composition & method & unit cell \\
\hline
V5Ge3 (T1 type) & experiment & a = 9.55 Å, c = 4.83 Å \\
Ar (P63/mmc, β (hcp, Mg type)) & experiment & a = 3.76 Å, c = 6.141 Å \\
Er0.3La0.7Ba2Cu3O7 (powder, orthorhombic, oxygen content not determined, O7 nominal, 298 K) & experiment & a = 3.859 Å, b = 3.915 Å, c = 11.745 Å \\
Li (P63/mmc, hcp) & experiment & a = 3.09 Å \\
Sr3Al3Si13O2N21 (orthorhombic) & experiment & a = 9.037 Å, b = 14.734 Å, c = 7.464 Å \\
NaK3FeCl6 (R-3c, rinneite) & experiment & c = 13.84 Å \\
Sn2Co3S1.2Se0.8 (rhombohedral) & experiment & a = 5.397 Å, c = 13.441 Å \\
BaAl2O4 (H2_8) & experiment & a = 5.22 Å, c = 8.78 Å \\